Q: What heat capacity has been measured for Al2O3 (corundum, 298 K)?
A: 18.89 cal/(mol K).

Task: give the experimental result for SrCl2(H2O)2 (mean over temperature range, 276 to 366 K).
Answer: heat capacity 38.3 cal/(mol K)